Bi6.3MoO12.45 (powder, monoclinic, pyrochlore-related) | measured | monoclinic angle β 90.82 °
Cs2U2O7 (α) | measured | monoclinic angle β 112 °
Sb5O7I (2MA (beta)) | measured | monoclinic angle β 120.1 °
KFe2(PO4)2(OH)(H2O)2 (leucophosphite) | measured | monoclinic angle β 102.24 °
In4(P2S6)3 (low-temperature monoclinic, alternative cell setting, a and c interchanged) | measured | monoclinic angle β 107.5 °
Mg2BN2Br (powder, monoclinic) | measured | monoclinic angle β 109.35 °
Hg3Te2I2 (monoclinic) | measured | monoclinic angle β 100.11 °
Na2Co(SO4)2(H2O)4 (cobalt blödite) | measured | monoclinic angle β 100.35 °
BaTlP3O9(H2O)1 (II) | measured | monoclinic angle β 95.45 °
KMg3AlSi3O10(OH)2 (phlogopite 1M, 298 K) | measured | monoclinic angle β 100.17 °
Pb0.78Sn0.22Te (monoclinic, 8 K) | measured | monoclinic angle β 89.93 °
Cu2In2SiS6 (monoclinic) | measured | monoclinic angle β 110.22 °
KSb (LiAs type) | measured | monoclinic angle β 115.17 °
CaZrSi2O7 (gittinsite) | measured | monoclinic angle β 101.69 °
Pu (powder, α, enriched to 99.9% 242Pu, 80 K) | measured | monoclinic angle β 101.83 °
GaLaNi (EuGeNi type, c-unique setting, angle is gamma) | measured | monoclinic angle β 106.35 °
TaCl5 (monoclinic) | measured | monoclinic angle β 90.6 °
Al2Si2O5(OH)4 (nacrite, monoclinic) | measured | monoclinic angle β 113.7 °
HgTlAs3S6 (simonite) | measured | monoclinic angle β 90.15 °
Hg3Te2UCl6 (monoclinic, 153 K) | measured | monoclinic angle β 91.53 °
Nb3Se5Cl7 (monoclinic) | measured | monoclinic angle β 106.27 °
K2(NpO2)2(SeO4)3(H2O)5.5 | measured | monoclinic angle β 109.5 °
GeAs (SiAs type) | measured | monoclinic angle β 101.03 °
Tm2S3 (δ) | measured | monoclinic angle β 98.78 °
Li13.33(Ge0.333P0.667O4)4 (powder, γII-Li3PO4 type) | measured | monoclinic angle β 90.1 °
K3BAs2 (monoclinic) | measured | monoclinic angle β 111.41 °
SiO2 (low tridymite (monoclinic Cc)) | measured | monoclinic angle β 118 °
ThSiO4 (huttonite) | measured | monoclinic angle β 105 °
SrGe2O3S2 (monoclinic) | measured | monoclinic angle β 94.71 °
CsYP2O7 | measured | monoclinic angle β 104.21 °
Ge2Os (Ge2Os type) | measured | monoclinic angle β 119.16 °
TiS3 | measured | monoclinic angle β 97.32 °